Measured properties

As measured, GaN (P63mc, wurtzite, A exciton, approximate) is found to have an exciton binding energy of 28 meV. As measured, GaAs (bulk value) is found to have an exciton binding energy of 4 meV. As measured, GaN (P63mc, wurtzite, B exciton, low temperature) is found to have an exciton binding energy of 22 meV. As measured, GaSe (from n=1 and n=2 exciton peaks, 4.5 K) is found to have an exciton binding energy of 20.1 meV. As measured, CdS is found to have an exciton binding energy of 30.5 meV. As measured, ZnO (P63mc, zincite, C valence band, 15 to 300 K) is found to have an exciton binding energy of 63 meV. As measured, GaN (F-43m, zincblende) is found to have an exciton binding energy of 25.2 meV. GaN (P63mc, wurtzite) was studied experimentally, and its exciton binding energy equals 23.44 meV.